- Li0.5Mn2.5O4 (tetragonally distorted spinel, face-centred pseudo-cubic cell, 298 K): unit cell (experimental) a = 8.13 Å, c = 9.34 Å
- CuGaSiSe4 (tetragonal): unit cell (experimental) a = 5.59 Å
- Mn26Si45 (Nowotny chimney ladder, tetragonal): unit cell (experimental) a = 5.52 Å
- Sr2NiWO6 (I4/m, powder, tetragonal double perovskite, nanocrystalline, 49 nm crystallites, 292 K): unit cell (experimental) a = 5.56 Å, c = 7.9 Å
- Dy(Rh0.85Ru0.15)4B4 (I41/acd, LuRu4B4 type): unit cell (experimental) a = 7.48 Å, c = 14.88 Å
- K2MoOCl5: unit cell (experimental) a = 13.43 Å, b = 9.8 Å, c = 6.89 Å
- Co (α, hP2, 298 K): unit cell (experimental) a = 2.51 Å, c = 4.07 Å
- Na2Al2B2O7 (P-31c, powder, trigonal): unit cell (experimental) a = 4.81 Å, c = 15.28 Å